{"formula": "Sn (white tin (tetragonal))", "source": "experimental", "superconducting temperature [°C]": -269}